Values from experiment

| composition | density [g/cm³], measured |
|---|---|
| KAlSi3O8 (C2/m, orthoclase, approximate specific gravity) | 2.5 |
| CaCl2(H2O)6 (277 K) | 1.7182 |
| (NH4)2SiF6 (β, 298 K) | 2.152 |
| La0.7Sr0.3MnO3 (R-3c, powder, rhombohedral perovskite) | 6.43 |